In the laboratory, Be3Al2Si6O18 (beryl, 298 K) shows an elastic constant C11 of 308.5 GPa.

According to lab measurements, Ta (300 K) has an elastic constant C11 of 266.7 GPa.

In the laboratory, CdS (hexagonal, class 6mm) shows an elastic constant C11 of 90.7 GPa.

According to lab measurements, Pb (Fm-3m, fcc, 300 K) has an elastic constant C11 of 48.8 GPa.

According to lab measurements, CaCO3 (R-3c, calcite) has an elastic constant C11 of 149.4 GPa.

According to lab measurements, Ni (Fm-3m, fcc, 298 K) has an elastic constant C11 of 251 GPa.

In the laboratory, KBr (Fm-3m, rock-salt) shows an elastic constant C11 of 34.9 GPa.

According to lab measurements, FeSO4(H2O)7 (monoclinic, monoclinic, unique axis along z) has an elastic constant C11 of 34.9 GPa.